Laboratory data

Sc2O3 (Ia-3, bixbyite) by measurement -> work function 4 eV
ZnO ((000-1) face, UHV cleaved) by measurement -> work function 4.95 eV
Cd by measurement -> work function 3.92 eV
Mo ((110) face, bcc, clean surface, relative to the tip's average work function) by measurement -> work function 5 eV
Rb by measurement -> work function 2.17 eV
K (approximate value, surface cleanliness uncertain) by measurement -> work function 2.2 eV
Re (1325 to 2250 K) by measurement -> work function 4.96 eV
Fe (γ) by measurement -> work function 4.31 eV
Mo ((116) face) by measurement -> work function 4.2 eV
Cu (clean surface in vacuum) by measurement -> work function 4.65 eV
Te (amorphous) by measurement -> work function 4.95 eV
Nb (approximate) by measurement -> work function 3.99 eV
W (approximate value, surface cleanliness uncertain) by measurement -> work function 4.54 eV
WC by measurement -> work function 4.3 eV
Nb (polycrystal, preferred literature value) by measurement -> work function 4.2 eV
W ((111) face, clean substrate before CO adsorption) by measurement -> work function 4.6 eV
Cu ((111) face, clean surface) by measurement -> work function 4.94 eV
Y by measurement -> work function 3.23 eV
EuSe (Fm-3m) by measurement -> work function 3.9 eV
W ((111) face, bcc) by measurement -> work function 4.37 eV
Si ((100) face, p-type) by measurement -> work function 4.91 eV
Cu by measurement -> work function 4.44 eV
LaB6 (thermionic (Richardson) value for electron-gun filament) by measurement -> work function 2.4 eV
Nb (polycrystal, from Richardson plot) by measurement -> work function 4.19 eV